When FeSbO4 (powder, against sodium nitroprusside, for Fe, 298 K) is measured, the isomer shift is 0.62 mm/s. When Fe (Im-3m, α, bcc, relative to 57Co:Rh source at 4.2 K, includes second-order Doppler shift, for Fe, 298 K) is measured, the isomer shift is -0.23 mm/s. Researchers measured Ca0.2Fe1.4Mg1.2Si3.5Al0.3O10(OH)2 (smectite, against Fe metal; octahedral Fe3+, 55% of area, for Fe, 298 K) and found that its isomer shift is 0.35 mm/s. When EuY2S4 (151Eu, Eu2+, against Eu2O3, for Eu, 298 K) is measured, the isomer shift is -13.6 mm/s. When Dy (161Dy 26 keV line, absorber relative to source of Dy in Gd metal, for Dy) is measured, the isomer shift is 0.5 mm/s. When La2Cu0.995Fe0.005O4 (relative to Fe metal at room temperature; approximate; above 220 K, for Fe) is measured, the isomer shift is 0.3 mm/s. Researchers measured Na3Ir(NO2)4Cl2 (relative to Ir metal, for Ir, 4.2 K) and found that its isomer shift is -1.27 mm/s. When Cd2Os2O7 (Fd-3m, powder, pyrochlore, relative to Os metal, 189Os, preliminary fit, for Os, 20 K) is measured, the isomer shift is 0.7 mm/s. Researchers measured FeF3 (amorphous, film, relative to metallic iron at 300 K, for Fe, 300 K) and found that its isomer shift is 0.46 mm/s. When FeNb0.6W0.4O4 (intermediate-valence Fe doublet, relative to Rh matrix, for Fe, 180 K) is measured, the isomer shift is 0.92 mm/s. Researchers measured GdAl2 (155Gd, against GdF3, for Gd) and found that its isomer shift is -0.234 mm/s. When EuBO3 (powder, vs EuF3, for Eu, 298 K) is measured, the isomer shift is 0.537 mm/s.